Band gap
- Re24Ti5: 0 eV
- W3Re: 0 eV